Measured properties

formula & method & Seebeck coefficient [μV/K] \\
\hline
Ag (700 K) & experiment & 4.72 \\